Measured properties

[experimental] SiC (ceramic, pressureless sintered, density 3.10 g/cm3): thermal conductivity = 58.6 W/(m K)
[experimental] Cr (2000 K): thermal conductivity = 49.4 W/(m K)